Values from experiment

composition, source, Young's modulus [GPa]
"MgAl2O4 (Fd-3m, ceramic, spinel, approximate, transparent ceramic)", experimental, 280
"SiO2 (amorphous, transparent silica glass)", experimental, 72.5